Laboratory data

formula & method & static permittivity \\
\hline
(Sr0.2Ca0.8)3Ti2O7 (ceramic, at 2.5 GHz) & experiment & 60 \\
Si2N2O (ceramic, orthorhombic, sintered with Li2O additive) & experiment & 6.1 \\
Al2O3 (ceramic, 99.9% purity) & experiment & 9.9 \\
Pb0.8Sn0.2Te (film, 2e+17 carriers per cm³, n-type, at 9 GHz, epitaxial layer, 300 K) & experiment & 230 \\
SrHfO3 (ceramic, at 1 MHz) & experiment & 31 \\
Ba3MgWTiO9 (ceramic, at microwave frequency) & experiment & 15.4 \\
SiC (P63mc, 6H) & experiment & 10.2 \\
Sb2S3 (stibnite, at 1 kHz, in the basal plane, 298 K) & experiment & 15 \\
Al2O3 (film, anodic oxide) & experiment & 9.5 \\
Al2O3 (film, approximate, gate dielectric) & experiment & 10 \\
Ag3AsS3 (R3c, proustite, constant strain (clamped), in the basal plane) & experiment & 20.2 \\
SiO2 (quartz, static, in the basal plane) & experiment & 4.49 \\
SiO2 (quartz, at 35 GHz) & experiment & 4.43 \\
Ba3ZnNb2O9 (ceramic, perovskite, 9.5 GHz, annealed in N2) & experiment & 41 \\
BaTi0.6Ni0.2W0.2O3 (ceramic, microwave frequency) & experiment & 29.8 \\
CsAl(SO4)2(H2O)12 (at 20 Hz to 20 kHz, 298 K) & experiment & 5 \\
Ba4(La0.3Sm0.5Bi0.2)9.333Ti18O54 (ceramic, at microwave (GHz) frequency) & experiment & 124.5 \\
Ge (bulk dielectric constant) & experiment & 16 \\
Li2MgTiO4 (ceramic, at microwave frequency) & experiment & 17.25 \\
Ba3ZnNb1.75Sb0.25O9 (ceramic, at 5.4 GHz) & experiment & 35.8 \\
BaTi0.95Co0.05O3 (ceramic, microwave frequency, oxygen deficient) & experiment & 74 \\
Pb3MgNb2O9 (ceramic, under 5 MV/m bias, along polarisation direction) & experiment & 3000 \\
InP (300 K) & experiment & 12.5 \\
BaTiO3 (tetragonal, constant stress, poled multidomain, 90° domain size 100 um, along [111], 298 K) & experiment & 1984 \\